| formula | Debye temperature [K], measured |
|---|---|
| SnTe (approximate) | 130 |
| KCl (Debye fit near T = 0.3 theta, calorimetric) | 230 |
| Al (from elastic constants extrapolated to 0 K, elastic) | 406 |
| Cd (best fit of Debye curve to heat capacity over the range, calorimetric, 50 to 380 K) | 168 |
| RbCl (Fm-3m, NaCl type, diffraction, 298 K) | 157 |
| K8Si46 (type-I clathrate) | 577 |
| InAs | 249 |
| MoS2 (from heat capacity near T = half theta, calorimetric) | 290 |
| Sn (film, evaporated layer 0.5-1.1 um thick) | 187 |
| MgAl2O4 (Fd-3m, spinel, Hill average from single-crystal elastic constants, elastic, 298 K) | 863 |
| Mn (calorimetric) | 385 |
| Co (ε (hcp)) | 445 |
| CdGa2S4 (effective value from heat capacity at the stated temperature, calorimetric, 80 K) | 373 |
| Cu2S (superionic cubic) | 145 |
| Cu (fcc, at T near the Debye temperature, diffraction) | 307 |
| NaCl (calculated from sound speed, elastic) | 320 |
| Fe (fit to specific heat near half the Debye temperature, calorimetric) | 420 |
| Fe (Im-3m, α, diffraction) | 420 |
| Gd (P63/mmc, hcp, elastic) | 171 |
| AgCl (room temperature fit, calorimetric, 298 K) | 183 |
| ZnSnAs2 (low-temperature limit) | 271.1 |
| Pb (bulk value, not surface) | 90 |
| SnTe (Fm-3m, cubic) | 140 |
| Be (elastic) | 1462 |